composition	superconducting temperature (measured) [K]
Zr0.99V0.01B2 (P6/mmm, polycrystal, AlB2 type)	6.4